Experimental results

- Rb0.30MoO3 (blue bronze, I-centred monoclinic cell): unit cell (measured) a = 16.361 Å, b = 7.555 Å, c = 10.094 Å
- NbN (Fm-3m, rock salt): unit cell (measured) a = 4.388 Å
- MgTh(NO3)6(H2O)8: unit cell (measured) a = 9.08 Å, b = 8.75 Å, c = 13.61 Å
- Nd2O2SO4 (powder, orthorhombic): unit cell (measured) b = 4.121 Å
- CsClO4 (barite type): unit cell (measured) a = 9.823 Å, b = 6.009 Å, c = 7.764 Å
- Li0.16La0.62TiO3 (powder, orthorhombic perovskite, Cmmm): unit cell (measured) a = 7.731 Å, b = 7.752 Å, c = 7.784 Å
- U3Bi4 (body-centred cubic): unit cell (measured) a = 9.35 Å
- Pb2Nd8(SiO4)6O2 (P63/m, apatite): unit cell (measured) a = 9.65 Å, c = 7.12 Å
- MgO (Fm-3m, rocksalt, bulk crystal): unit cell (measured) a = 4.216 Å
- CaZn2(OH)6(H2O)2: unit cell (measured) a = 6.384 Å, b = 10.977 Å, c = 5.756 Å
- CePt2 (Fd-3m, MgCu2 type (C15)): unit cell (measured) a = 7.73 Å
- GeSb4Te7 (Fm-3m, NaCl-type): unit cell (measured) a = 6.088 Å